Experimental results

As measured, AlSb (F-43m, zincblende, indirect, cryogenic temperature) is found to have a band gap of 1.7 eV.
WO3 (varies somewhat with preparation of electrode material) was studied experimentally, and its band gap equals 2.7 eV.
As measured, PbS (Fm-3m, NaCl type, direct, 300 K) is found to have a band gap of 0.4 eV.
Li2Ga2GeS6 (orthorhombic, approximate value) was studied experimentally, and its band gap equals 3.4 eV.
As measured, Al2O3 (γ) is found to have a band gap of 7.3 eV.
As measured, Bi2O3 is found to have a band gap of 2.9 eV.
LiZnP (F-43m, direct) was studied experimentally, and its band gap equals 2.0 eV.
BaSi2O2N2 was studied experimentally, and its band gap equals 6.6 eV.